Experimental results

| composition | reflectance [%], experimental |
|---|---|
| Ni (at 2000 nm, polished, near-normal incidence) | 84 |
| PbCO3 (cerussite, polished section, visible light) | 10 |
| Ni (at 3000 nm, polished) | 87 |
| Pb5Sb4S11 (at 420 nm, boulangerite, minimum) | 40 |
| Ag (at 600 nm, polished metal) | 92 |
| Al (at 9000 nm, polished surface) | 97 |
| FeS2 (marcasite, green light, mean over orientations) | 52 |
| Pb3Sb8S15 (C2/c, at 640 nm, fülöppite, R1, lower polarised reflectance) | 28 |
| Ni (at 600 nm, polished, 293 K) | 65 |
| CaWO4 (at 546 nm, scheelite, in air, ordinary ray, natural mineral, in the basal plane) | 9.8 |
| Al (at 124 nm) | 93 |
| Ta (at 4000 nm) | 93 |
| Co (at 12000 nm, polished, near-normal incidence) | 97 |
| C (at 1000 nm, graphite, mean over randomly oriented grains, unpolarised, in air) | 18 |
| Rh (film, at 650 nm, freshly evaporated opaque film) | 81 |
| Co2CuS4 (carrollite, visible light) | 43 |
| CoFe (wairauite, in air, visible light, rounded) | 54 |
| Cu9S5 (at 580 nm, digenite) | 20 |
| C (at 10000 nm, graphite) | 59 |
| NiS (at 700 nm, millerite, minimum) | 58 |
| Au (at 580 nm, native gold) | 83 |
| Au (film, at 2000 nm) | 98 |
| Bi2Te2S (R-3m, at 580 nm, tetradymite, R1, lower of the two polarised reflectances) | 53 |
| Al (at 850 nm) | 86 |
| Ag2Hg3 (Im-3m, at 700 nm, moschellandsbergite (γ-phase silver amalgam), cubic) | 86 |
| HgS (at 700 nm, cinnabar, minimum) | 26 |
| PbHgCu3BiSe5 (at 640 nm, petrovicite, R2, polished section) | 46 |
| NiAs2 (at 546 nm, pararammelsbergite, R1, minimum polarised reflectance in air) | 59 |
| PbSe (at 619.9 nm) | 51 |
| Rb (at 640.9 nm) | 84 |
| C (P63/mmc, at 650 nm, graphite, along c) | 7 |
| Pd4Cu3Zn (at 589 nm, bortnikovite, tetragonal, natural mineral with minor Pt and Fe) | 63 |